Reported measurements

Task: give the experimental result for TiS2 (P-3m1, 1T).
Answer: unit cell a = 3.4 Å, c = 5.7 Å

Task: give the experimental result for Pb2Mo15Se19 (R-3c, In2Mo15Se19 type, Pb content approximate).
Answer: unit cell a = 9.68 Å, c = 57.66 Å

Q: What unit cell has been measured for BaBi0.4Pb0.6O3 (ceramic, perovskite, pseudo-monoclinic cell, pseudo-monoclinic perovskite subcell, a = c, 293 K)?
A: a = 4.31 Å, b = 4.29 Å, c = 4.31 Å.

Task: give the experimental result for Tl2Ga2GeSe6 (tetragonal).
Answer: unit cell a = 8.08 Å, c = 6.26 Å

Q: What unit cell has been measured for Cu2HgI4 (α, high-temperature modification)?
A: a = 6.1 Å.

Q: What unit cell has been measured for Rh(NH3)5Br3?
A: a = 13.8 Å, b = 10.83 Å, c = 6.97 Å.

Q: What unit cell has been measured for SO3 (γ (S3O9))?
A: a = 10.7 Å, b = 12.3 Å, c = 5.3 Å.

Q: What unit cell has been measured for KC60 (Fm-3m, fcc rocksalt structure, 473 K)?
A: a = 14.07 Å.